Table 1. Band gap of some solids
Material	Eg (eV)
Zn2Mo3O8	1.9
BeAl2O4	9.0